Laboratory data

formula	density (measured) [g/cm³]
AlN (P63mc, wurtzite, 300 K)	3.3